Measured properties

## ErRh4B4 (polycrystal)
Experimental results
superconducting temperature: 8.67 K

## MoPd (hcp)
Experimental results
superconducting temperature: 3.5 K

## PdTe2
Experimental results
superconducting temperature: 1.69 K

## ErBaSrCu3O7 (approximate maximum value, multiphase sample)
Experimental results
superconducting temperature: 82 K

## Tl1.83Ba2CuO6 (I4/mmm, tetragonal Tl-2201, oxygen content 6+delta; further annealed 500 C/2 h in argon)
Experimental results
superconducting temperature: 50 K

## La2.25Ba3.75Cu6O14 (onset, approximate)
Experimental results
superconducting temperature: 85 K

## Mo3Re (Pm-3n, A15)
Experimental results
superconducting temperature: 15 K

## MoRe (tetragonal)
Experimental results
superconducting temperature: 6 K

## Ag0.70Al0.30
Experimental results
superconducting temperature: 0.12 K

## Nb0.75Zr0.25 (Im-3m, A2 (bcc))
Experimental results
superconducting temperature: 10.9 K

## YBa5Cu6O13 (maximum Tc, oxygen content 13-δ)
Experimental results
superconducting temperature: 85 K

## AuIn2
Experimental results
superconducting temperature: 0.20401 K

## Bi2Sr2Ca2Cu3O10 (Bi2223, in a mixture with Bi2212)
Experimental results
superconducting temperature: 110 K

## U0.85Nb0.15 (polycrystal, γo-U (tetragonally distorted cubic), splat-cooled)
Experimental results
superconducting temperature: 1.9 K

## BiCu (unstable phase)
Experimental results
superconducting temperature: 2.2 K

## Ti0.77V0.23 (β)
Experimental results
superconducting temperature: 4.8 K